composition, source, saturation magnetostriction [10⁻⁶]
"Fe80Ga17.5Al2.5 (polycrystal, directionally grown, zero prestress)", experimental, 204
Y2Fe14B (80 K), experimental, 8
"Ni (along [111], 298 K)", experimental, -24
"Fe2O3 (hematite, along c, 298 K)", experimental, 1.3
"MgFe2O4 (polycrystal, cubic)", experimental, -6
"NiFe2O4 (Fd-3m, spinel, along [111], 293 K)", experimental, -21.6
"Ni0.745Fe0.255 (furnace cooled, more nearly disordered, along [111], 298 K)", experimental, 6.1
MnFe2O4 (polycrystal), experimental, -7
"Fe3O4 (along [111], 4.2 K)", experimental, 50
"Mn0.98Fe1.86O4 (spinel, along [100], 298 K)", experimental, -35
"GdFe2 (Fd-3m, polycrystal, MgCu2 type, 298 K)", experimental, 30
"Mn1.04Zn0.22Fe1.82O4 (spinel, along [100])", experimental, -22
"Fe85Ga12.5Al2.5 (polycrystal, <001>-textured rod, along rod axis, maximum value, grown at 22.5 mm/h)", experimental, 214
"Ni93.5Co0.9W5.05 (polycrystal, 90 K)", experimental, -11.5
"CoFe2O4 (Fd-3m, spinel, along [111], 298 K)", experimental, 120
"Fe (bcc, along [111], 298 K)", experimental, -21
"BaFe12O19 (polycrystal, non-oriented polycrystal, 298 K)", experimental, -5
"Co (polycrystal, annealed; strongly sample-dependent)", experimental, -50
"Fe3O4 (spinel, along [100], 293 K)", experimental, -20
"Fe0.925Si0.075 (along [111], 293 K)", experimental, -3
"Fe0.844Cr0.156 (along [100], 298 K)", experimental, 51
"CoFe2O4 (Fd-3m, spinel, after magnetic field annealing along <100>, along [100])", experimental, -800
Fe0.942Si0.058 (3 wt% Si), experimental, 8
Fe80B15Si5 (amorphous), experimental, 30